Fe (technical soft iron, 293 K) | measured | saturation magnetisation 2.12 T
Y3Fe4.95Si0.05O12 (garnet, 293 K) | measured | saturation magnetisation 0.17 T
Fe0.512Ni0.488 (50Fe-50Ni by weight, cube texture) | measured | saturation magnetisation 1.55 T
Sm2Fe17N2.6 (nitrogen content approximate, 298 K) | measured | saturation magnetisation 1.54 T
Fe2O3 (powder, γ, cubic spinel structure) | measured | saturation magnetisation 0.503 T
Fe20Ni80 | measured | saturation magnetisation 1.1 T
Gd0.25Co0.75 (amorphous, 298 K) | measured | saturation magnetisation 0.1 T
Y3Fe5O12 (0 K) | measured | saturation magnetisation 0.251 T
CuFe2O4 (slow-cooled, 298 K) | measured | saturation magnetisation 0.17 T
BaNi0.5Zn0.5Fe17O27 (W-type hexagonal ferrite, 293 K) | measured | saturation magnetisation 0.452 T
Y2.07Gd0.9Ho0.03Fe5O12 (polycrystal, garnet, 298 K) | measured | saturation magnetisation 0.124 T
Ni0.98W0.02 (film, electrodeposited, nanocrystalline, 6 wt% W, 298 K) | measured | saturation magnetisation 0.578 T
Ni50Fe50 (fcc) | measured | saturation magnetisation 1.6 T
Ba3Co2Fe24O41 (hexagonal) | measured | saturation magnetisation 0.34 T
Gd | measured | saturation magnetisation 2.59 T
Sm0.55Tb0.45FeO3 | measured | saturation magnetisation 0.0126 T